Values from experiment

In the laboratory, YBa1.6Sr0.4Cu3O7 shows a superconducting temperature of 81 K.
In the laboratory, Bi2Sr2CuO6 (polycrystal, multi-crystal sample) shows a superconducting temperature of 11 K.
In the laboratory, Nb3Si (Pm-3n, A15, highest reported, composition may deviate from 3:1) shows a superconducting temperature of 19 K.
According to lab measurements, Pd1.25Te2 (P-3m1, C6, unannealed) has a superconducting temperature of 1.9 K.